Experimental results

## Fe0.924Mn0.076 (polycrystal, bcc, Fe with 0 Mn nearest neighbours, for Fe, 298 K)
Experimental results
hyperfine field: 33.5 T

## EuFe2As2 (saturation value, for Fe)
Experimental results
hyperfine field: 8.5 T

## Ho (for Ho, 4.2 K)
Experimental results
hyperfine field: 737.1 T

## Fe3O4 (magnetite, tetrahedral A site, corrosion deposit, for Fe, 298 K)
Experimental results
hyperfine field: 49.14 T

## SrFe12O19 (powder, M-type hexagonal ferrite, 12k octahedral site, for Fe, 298 K)
Experimental results
hyperfine field: 40.96 T

## Ho3Fe5O12 (garnet, octahedral a site, for Fe, 77 K)
Experimental results
hyperfine field: 55.3 T

## FeOOH (β, one of three Fe components, for Fe, 77 K)
Experimental results
hyperfine field: 47.3 T

## Fe2O3 (R-3c, powder, hematite, hematite component in NaOH-treated coal coke, sample G01, for Fe, 298 K)
Experimental results
hyperfine field: 51.57 T

## CuFeO2 (second of four ferric sublattices, broadened lines, for Fe, 12 K)
Experimental results
hyperfine field: 46.3 T

## Ni0.4Zn0.6Fe2O4 (Fd-3m, spinel, A site, for Fe)
Experimental results
hyperfine field: 28.5 T

## Y2Fe14B (4c site, for Fe, 4.2 K)
Experimental results
hyperfine field: 32.4 T

## (NH4)2FeF5 (β, majority Fe site, 80% area, for Fe, 4.2 K)
Experimental results
hyperfine field: 39.6 T

## BaFe11MnO19 (hexaferrite, 4f2 site, for Fe, 80 K)
Experimental results
hyperfine field: 53.6 T

## Fe3(PO4)O3 (Fe(III)b site, 66.7% area, for Fe, 60 K)
Experimental results
hyperfine field: 43 T

## Fe2O3 (α (hematite), minor phase in olivine heated 1 h at 1200 °C, for Fe, 298 K)
Experimental results
hyperfine field: 51.9 T

## Gd2Fe14C (4g site, for C, 4.2 K)
Experimental results
hyperfine field: 2.38 T

## FeCl3 (for Fe)
Experimental results
hyperfine field: 49.5 T

## BiFeO3 (rhombohedrally distorted perovskite, bulk, sextet 2 of two-sextet fit, for Fe, 298 K)
Experimental results
hyperfine field: 49.4 T

## Fe3(PO4)O3 (Fe(III)a site, 33.3% area, for Fe, 4.2 K)
Experimental results
hyperfine field: 44.89 T

## Fe2.15Mg0.78O4 (powder, maghemite, octahedral B site, for Fe, 20 K)
Experimental results
hyperfine field: 52.8 T

## Fe2O3 (hematite, corrosion deposit, for Fe, 298 K)
Experimental results
hyperfine field: 51.29 T

## Fe3O4 (Fe2+ site, for Fe)
Experimental results
hyperfine field: 45 T

## Gd2Fe14B (4e site, for Fe, 85 K)
Experimental results
hyperfine field: 31.2 T

## Fe2O3 (R-3c, powder, α (corundum-related), Mg-doped (2.32% Mg), for Fe, 298 K)
Experimental results
hyperfine field: 51 T